Values from experiment

composition & method & linear thermal expansion coefficient [10⁻⁶/K] \\
\hline
InN (along c) & experiment & 3 \\